By experiment, one obtains for InSb an elastic constant C11 of 66.2 GPa.

Measurements on SiO2 (α-quartz, constant electric field, 300 K) yield an elastic constant C11 of 86 GPa.

Measurements on Fe (bcc) yield an elastic constant C11 of 237 GPa.

Measurements on MgO (Fm-3m, NaCl type, 298 K) yield an elastic constant C11 of 296.64 GPa.

Measurements on RbI (adiabatic, 298 K) yield an elastic constant C11 of 25.6 GPa.

By experiment, one obtains for PbSe (Fm-3m, rock salt, 298 K) an elastic constant C11 of 123.7 GPa.

Measurements on PbTe (Fm-3m, rocksalt) yield an elastic constant C11 of 107 GPa.

Measurements on N2 (α, 15 K) yield an elastic constant C11 of 2.9 GPa.

Measurements on S (α-S) yield an elastic constant C11 of 14.22 GPa.

Measurements on Gd (P63/mmc, α, hcp, adiabatic, 298 K) yield an elastic constant C11 of 66.7 GPa.

Measurements on Cu (fcc) yield an elastic constant C11 of 168.4 GPa.

By experiment, one obtains for InSb (F-43m, zincblende, 298 K) an elastic constant C11 of 67.17 GPa.

Measurements on MnO (296 K) yield an elastic constant C11 of 222 GPa.

By experiment, one obtains for Cu3Au (adiabatic, 298 K) an elastic constant C11 of 190.7 GPa.

By experiment, one obtains for Cu (298 K) an elastic constant C11 of 170 GPa.

By experiment, one obtains for Au (cubic, 296.5 K) an elastic constant C11 of 192.44 GPa.

Measurements on V (Im-3m, bcc) yield an elastic constant C11 of 230 GPa.

By experiment, one obtains for Ge (cubic, 298 K) an elastic constant C11 of 128.5 GPa.

By experiment, one obtains for SiO2 (amorphous, fused quartz) an elastic constant C11 of 78.5 GPa.

By experiment, one obtains for Mg2Ge an elastic constant C11 of 117.9 GPa.

By experiment, one obtains for Lu (P63/mmc, hcp, 147.4 K) an elastic constant C11 of 88.96 GPa.

By experiment, one obtains for Mg2SiO4 (olivine (forsterite)) an elastic constant C11 of 324 GPa.

By experiment, one obtains for Ni (Fm-3m, fcc) an elastic constant C11 of 241.8 GPa.

By experiment, one obtains for LiTaO3 (constant field) an elastic constant C11 of 233.05 GPa.